Reported measurements

By experiment, one obtains for RbBr a melting point of 685 °C. By experiment, one obtains for ReO3Cl a melting point of 4.5 °C. Measurements on IF5 yield a melting point of 9 °C. Measurements on NiI2 (hexagonal) yield a melting point of 780 °C. Measurements on KNbO3 yield a melting point of 1039 °C. Measurements on LiH (Fm-3m, NaCl type, dissociation pressure 27 mm Hg) yield a melting point of 680 °C. By experiment, one obtains for Cu (Fm-3m, fcc, liquidus temperature) a melting point of 1083 °C. Measurements on SbGaCl6 yield a melting point of 60.5 °C. Measurements on HfTiO4 (approximate value) yield a melting point of 1980 °C. Measurements on NCl3 (solid) yield a melting point of -40 °C. By experiment, one obtains for Pb2O(SO4) (C2/m, lanarkite) a melting point of 975 °C. By experiment, one obtains for Al3Nb (tetragonal) a melting point of 1680 °C.